Measured properties

[measured] Cr (heat of sublimation at 25 C, 298 K): cohesive energy = 397 kJ/mol
[measured] Hf (enthalpy of atomisation at 298 K, not 0 K, 298 K): cohesive energy = 618.4 kJ/mol
[measured] Sc (atomisation enthalpy at 25 C, 298 K): cohesive energy = 377.8 kJ/mol
[measured] Pd (Fm-3m, fcc, standard enthalpy of atomization, 298 K): cohesive energy = 377 kJ/mol
[measured] Ba (atomisation enthalpy at 298 K, from the element's standard state, 298 K): cohesive energy = 177.8 kJ/mol
[measured] Sr (enthalpy of atomization to monatomic gas at 298 K, 298 K): cohesive energy = 160.7 kJ/mol
[measured] Al (atomisation enthalpy at 298.15 K, 298.15 K): cohesive energy = 326 kJ/mol
[measured] Gd (standard enthalpy of atomisation): cohesive energy = 397.5 kJ/mol